| Material | Forbidden gap (eV) |
|---|---|
| Pu3S4 | 0.5 |
| Cu2MgSnS4 | 1.6 |